Measured properties

As measured, CdS (film, spray pyrolysis at 400 °C, as-grown) is found to have an optical gap of 2.42 eV.
As2S3 (amorphous) was studied experimentally, and its optical gap equals 2.35 eV.
As measured, EuO (absorption edge, Eu 4f to 5d, 300 K) is found to have an optical gap of 1.12 eV.
As measured, CdO (film, 0.5 M% Cr-doped, SILAR-grown) is found to have an optical gap of 2.87 eV.
As2S3 (amorphous, absorption energy) was studied experimentally, and its optical gap equals 2.5 eV.
(In0.36Ga0.64)2O3 (film, direct, co-sputtered on glass, spectroscopic ellipsometry) was studied experimentally, and its optical gap equals 4.02 eV.
As measured, WO3 (film, sputtered at 13.79% O2 partial pressure, on glass, optical absorption Tauc plot) is found to have an optical gap of 3.02 eV.
As measured, FeSi2 (direct) is found to have an optical gap of 0.85 eV.
As measured, Si0.63C0.37 (amorphous, film, hydrogenated, Tauc plot) is found to have an optical gap of 2.22 eV.
SnS (film, indirect, optical transmission) was studied experimentally, and its optical gap equals 1.3 eV.
As measured, NiO (optical threshold, assignment controversial, electroreflectance) is found to have an optical gap of 3.5 eV.
As measured, Cu2ZnGeS4 (unpolarized light, optical absorption, 300 K) is found to have an optical gap of 2.1 eV.
As measured, B (R-3m, β-rhombohedral, E perpendicular to c, in the basal plane) is found to have an optical gap of 1.61 eV.
ZnO (P63mc, film, wurtzite, Al-doped, 0.5 at.% Al, optical transmission) was studied experimentally, and its optical gap equals 3.56 eV.
As measured, Bi3.15Nd0.85Ti3O12 (film) is found to have an optical gap of 3.75 eV.
As measured, SiO2 (α-quartz, absorption edge, 298 K) is found to have an optical gap of 8.4 eV.